compound & method & electron mobility [cm²/(V s)] \\
\hline
Si (approximate, 298 K) & experiment & 1400 \\